Laboratory data

Researchers measured AgCl (cubic) and found that its Knoop hardness is 9.5 kgf/mm².
Researchers measured SiC (hexagonal α, 100 g load, along c) and found that its Knoop hardness is 2130 kgf/mm².